By experiment, one obtains for S (L1 (2s), for S) a core-level binding energy of 229 eV.

Measurements on Pr (5s, for Pr) yield a core-level binding energy of 38 eV.

Measurements on FeSO4 (1s, for O) yield a core-level binding energy of 532.5 eV.

By experiment, one obtains for (Li(H2O)4)2Co(H2O)4Ce(H2O)3(CeMo12O42)(H2O)3 (3d, Ce4+, lower-energy peak, for Ce) a core-level binding energy of 888.4 eV.

Measurements on Sb (4s, for Sb) yield a core-level binding energy of 152 eV.

Measurements on Na2SnO3 (Sn 3d5/2, for Sn) yield a core-level binding energy of 487.2 eV.

Measurements on Au (5s, for Au) yield a core-level binding energy of 107.2 eV.

By experiment, one obtains for U3O8 (4f7/2, U6+ component from peak fit, for U) a core-level binding energy of 382.9 eV.

Measurements on Ga2S3 (3p3/2, for Ga) yield a core-level binding energy of 106.8 eV.

Measurements on Ir (4f5/2, for Ir) yield a core-level binding energy of 63 eV.

Measurements on LaAsO4 (3d5/2 main line, relative to vacuum, for La) yield a core-level binding energy of 843.1 eV.

Measurements on YBa2Cu3O6.05 (tetragonal, 2s, relative to Fermi level, for O) yield a core-level binding energy of 21 eV.